Values from experiment

formula & method & defect level above the valence band [eV] \\
\hline
SiC (acceptor, heavily doped, Na-Nd about 1e19 cm-3, for Al) & experiment & 0.1 \\
Si (donor, for Sb) & experiment & 1.07 \\
Ge (acceptor, ionization energy, for Ni) & experiment & 0.23 \\
Ge (acceptor, for Hg, 10 K) & experiment & 0.091 \\
GaSb (film, acceptor, tentative assignment, for Ga antisite-Ga vacancy complex) & experiment & 0.0277 \\
Si (substitutional, donor, mean of several measurements, for Au) & experiment & 0.34 \\
Si (donor, substitutional, for Ni) & experiment & 0.17 \\
InSb (F-43m, acceptor, for Zn) & experiment & 0.0091 \\